Reported measurements

When InAs (F-43m, zincblende, direct, 298 K) is measured, the band gap is 0.35 eV.
When KBr (approximate) is measured, the band gap is 7.5 eV.
When BAs ((110) face, cubic, approximate, interior of cleaved surface, p-type, possible tip-induced band bending, scanning tunnelling spectroscopy) is measured, the band gap is 2.1 eV.
When BaS (Fm-3m, rock salt, indirect) is measured, the band gap is 3.8 eV.
When Cd0.07Zn0.93O (film, 298 K) is measured, the band gap is 3.0 eV.
When GaAs0.85Sb0.15 (polycrystal, optical, 300 K) is measured, the band gap is 1.13 eV.
When Ag3AsS3 (R3c, proustite, indirect, E perpendicular to c, in the basal plane, 298 K) is measured, the band gap is 2.07 eV.
When Hg0.83Cd0.17Te (optical absorption, 298 K) is measured, the band gap is 0.12 eV.
Researchers measured KI and found that its band gap is 6.0 eV.
When Al0.48In0.52As (direct (Γ), 300 K) is measured, the band gap is 1.45 eV.
Researchers measured BaTa2O6 (hexagonal) and found that its band gap is 4.0 eV.
When PbSe (rock salt, 300 K) is measured, the band gap is 0.27 eV.
Researchers measured MoO3 and found that its band gap is 3.2 eV.
When BP (F-43m, zincblende, indirect, approximate) is measured, the band gap is 2.0 eV.
When GaSb (direct, 298 K) is measured, the band gap is 0.73 eV.
When CoAs3 (polycrystal, skutterudite, approximate, intrinsic thermal gap, hot-pressed sample, Hall coefficient vs temperature) is measured, the band gap is 0.18 eV.